Experimental results

| composition | activation energy of diffusion [eV], lab-measured |
|---|---|
| Si (for Ga, 1373 to 1623 K) | 3.52 |
| ZnS (for Zn, 1198 to 1213 K) | 1.5 |
| Si (for K, 773 to 1073 K) | 0.8 |
| Nb (dilute, for U, 1773 to 2273 K) | 3.33 |